Values from experiment

compound & method & density [g/cm³] \\
\hline
B2O3 (amorphous, glass, 18-25 C, 298 K) & experiment & 1.844 \\
Ce2Si2O7 & experiment & 4.93 \\
K2(UO2)2(Si2O5)3(H2O)4 (Pnna, weeksite, calculated from X-ray cell) & experiment & 4.02 \\
Cs2Mg(SO4)2(H2O)6 (293 K) & experiment & 2.676 \\
BaO2(H2O)8 (hexagonal, 298 K) & experiment & 2.292 \\
H2O (hexagonal ice) & experiment & 0.917 \\
Na2Ti2O3(Si2O6) (Pbcn, lorenzenite, measured specific gravity) & experiment & 3.45 \\
Cu (polycrystal, 99.99% oxygen-free copper, as-manufactured rod, 293 K) & experiment & 8.9 \\